Laboratory data

| compound | mean surface energy [J/m²], lab-measured |
|---|---|
| Au (generally measured just below melting point) | 1.4 |
| Cu (near melting point) | 1.67 |
| W (Im-3m, bcc, 1973 K) | 2.8 |
| Pd | 2.1 |